Measured properties

As measured, Au (fcc) is found to have a Debye temperature of 165 K. SrF2 (Fm-3m, CaF2 type, calorimetric) was studied experimentally, and its Debye temperature equals 418 K. NaI (Fm-3m, rocksalt, harmonic high-temperature limit, calorimetric) was studied experimentally, and its Debye temperature equals 195 K. H2 (solid, parahydrogen, calorimetric) was studied experimentally, and its Debye temperature equals 115 K. As measured, Li (chosen to fit specific heat at 100-300 K, calorimetric, 100 to 300 K) is found to have a Debye temperature of 430 K. As measured, Tm (value at 0 K, elastic) is found to have a Debye temperature of 200 K. As measured, InSb (calorimetric) is found to have a Debye temperature of 200 K. In2Te3 (polycrystal, α, elastic) was studied experimentally, and its Debye temperature equals 159 K. As measured, Nb (low-temperature limit) is found to have a Debye temperature of 277 K. As measured, CrCl3 (measured at about half the Debye temperature) is found to have a Debye temperature of 100 K. As measured, Ba (Im-3m, bcc, calorimetric) is found to have a Debye temperature of 110 K. Kr (solid, low temperature limit) was studied experimentally, and its Debye temperature equals 72 K. As measured, MgO (Fm-3m, periclase) is found to have a Debye temperature of 942 K. As measured, Fe (α, chosen to fit specific heat at 100-300 K, calorimetric, 100 to 300 K) is found to have a Debye temperature of 430 K. As measured, Cd3As2 (α) is found to have a Debye temperature of 258 K. As measured, WC (hexagonal, computed per mole of metal atoms only, calorimetric) is found to have a Debye temperature of 493 K. W (high-temperature value, from about a third of theta to theta, resistivity) was studied experimentally, and its Debye temperature equals 333 K. As measured, Pb (limit T to 0 K, calorimetric) is found to have a Debye temperature of 107 K. SmTe (Fm-3m, NaCl type, diffraction, 298 K) was studied experimentally, and its Debye temperature equals 151 K. Y3Fe5O12 (garnet) was studied experimentally, and its Debye temperature equals 562.4 K. TlCdF3 (Pm-3m, perovskite (cubic), from room-temperature elastic constants, Hill average, elastic, 298 K) was studied experimentally, and its Debye temperature equals 228.1 K. As measured, Rb (bcc, calorimetric, 0 K) is found to have a Debye temperature of 54 K. Y2.7Ce0.3Fe5O12 (Ia-3d, garnet, Mössbauer Debye temperature of octahedral 16a Fe site only, for Fe) was studied experimentally, and its Debye temperature equals 380 K. Ge (room temperature fit, calorimetric, 298 K) was studied experimentally, and its Debye temperature equals 360 K. Na was studied experimentally, and its Debye temperature equals 156 K. CsBr (Pm-3m, CsCl structure, low-temperature limit, elastic, 0 K) was studied experimentally, and its Debye temperature equals 149.5 K. LiCl (Fm-3m, NaCl structure, low-temperature limit, calorimetric, 0 K) was studied experimentally, and its Debye temperature equals 422 K. Ba8Cu5Ge41 (clathrate) was studied experimentally, and its Debye temperature equals 294 K. Cd was studied experimentally, and its Debye temperature equals 155 K. As measured, Fe2O3 (polycrystal, hematite, elastic, 298 K) is found to have a Debye temperature of 641 K. As measured, InP (zincblende, 300 K) is found to have a Debye temperature of 321 K. Gd (calorimetric) was studied experimentally, and its Debye temperature equals 169 K.